Values from experiment

- Fe (bcc, derived from single-crystal elastic constants, along [100]): Young's modulus (measured) 131 GPa
- SiO2 (amorphous, drawn silica glass fibre): Young's modulus (measured) 74 GPa
- SiC (polycrystal, cubic, isotropic average from single-crystal data, 293 K): Young's modulus (measured) 402 GPa
- Ti (hcp): Young's modulus (measured) 106 GPa
- K (Im-3m, bcc): Young's modulus (measured) 3.4 GPa
- Mo (fibre): Young's modulus (measured) 290 GPa
- Fe (α, maximum over directions, along [111]): Young's modulus (measured) 289 GPa
- Cu (polycrystal, cold-rolled textured sheet, along rolling direction): Young's modulus (measured) 136 GPa
- SiC (ceramic, typical matrix material value): Young's modulus (measured) 400 GPa
- Zr2Be17 (1533 K): Young's modulus (measured) 172 GPa
- Th (298 K): Young's modulus (measured) 69 GPa
- Al3Fe: Young's modulus (measured) 130 GPa
- MoS2 (bulk): Young's modulus (measured) 240 GPa
- Cu (electrolytic tough pitch, 298 K): Young's modulus (measured) 115 GPa
- Nb (298 K): Young's modulus (measured) 103 GPa
- Cu (polycrystal, hard-drawn): Young's modulus (measured) 115 GPa
- Cu (Fm-3m, fcc, average modulus): Young's modulus (measured) 110 GPa
- Mg (typical commercial-purity value): Young's modulus (measured) 45 GPa
- TiB2 (film, 2.0 um magnetron-sputtered coating on WC-Co hard alloy): Young's modulus (measured) 390 GPa
- ZnO (isotropic average from single-crystal elastic constants, 298 K): Young's modulus (measured) 123 GPa
- TiB2 (ceramic, sintered): Young's modulus (measured) 550 GPa
- SiO2 (amorphous, Type II, flame-fused quartz): Young's modulus (measured) 70 GPa
- W (fiber): Young's modulus (measured) 413 GPa
- W (Im-3m, bcc, along [111]): Young's modulus (measured) 389 GPa
- W (approximate value, 298 K): Young's modulus (measured) 390 GPa
- Mo2C (P63/mmc, hexagonal close-packed L'3, along short axis of boule, roughly perpendicular to c): Young's modulus (measured) 567 GPa